When Mg2SiO4 (olivine, Fe-Mg interdiffusion, for Fe, along c, 1173 to 1373 K) is measured, the activation energy of diffusion is 58 kcal/mol.
Researchers measured Ti (polycrystal, β, first of two Arrhenius terms, for Fe, 1173 to 1873 K) and found that its activation energy of diffusion is 31.6 kcal/mol.
When Al0.42Ni0.58 (polycrystal, for Ni, 1273 to 1623 K) is measured, the activation energy of diffusion is 51.7 kcal/mol.
When Cd (for Pb, in the basal plane, 513 to 571 K) is measured, the activation energy of diffusion is 15.71 kcal/mol.